Experimental results

[experimental] ZrC0.97 (298 K): resistivity = 49 μΩ cm